[experimental] Al (printed as electrical conductivity, 300 K): resistivity = 2.51 μΩ cm